formula, source, Curie-Weiss temperature [K]
"Ce (γ, fit over 90-293 K)", experimental, -42
"NpFe2 (Fd-3m, cubic Laves phase (MgCu2 type))", experimental, 523
Mn2Mo(CN)8(H2O)8 (Curie-Weiss fit above 2 K), experimental, -6.1
"CuSeO4(H2O)5 (paramagnetic Cu sublattice at (1/2,1/2,0) only)", experimental, 0.05
"CsMn0.5Co0.5F3 (from perpendicular susceptibility, in the basal plane)", experimental, -110
"MnInCrS4 (Fd-3m, spinel)", experimental, -20
"Yb0.91Fe4Sb12 (Im-3, filled skutterudite)", experimental, 58
"Co (Fm-3m, fcc)", experimental, 1420
MnSO4, experimental, -24
TbNi4B, experimental, 20
MnF2 (bct magnetic-ion lattice), experimental, -82
"TbZn (Pm-3m, CsCl type)", experimental, 205
MnO, experimental, -540
"PrBa2Cu3O6.9 (ceramic, orthorhombic, modified Curie-Weiss fit above 40 K)", experimental, -8
"La1.85Sr0.15Cu0.7Ni0.3O4 (tetragonal, fit 150-300 K with temperature-independent term)", experimental, -20
USb, experimental, 95
YMn6Sn6, experimental, 394
"U0.4Gd0.6Ga2 (P6/mmm, AlB2 type)", experimental, 4
KCrF3 (fitted 85-350 K), experimental, 0
"DyFe4P12 (Im-3, filled skutterudite)", experimental, 0.6
"Mg0.7Fe0.3Al2O4 (Fd-3m, spinel)", experimental, -50
CeNi4B (modified Curie-Weiss fit), experimental, -11
"U2.9Ni3Sn3.9 (I-43d, Y3Au3Sb4 type, modified Curie-Weiss fit above 25 K)", experimental, -50
"FeTiO3 (R-3, ilmenite)", experimental, 23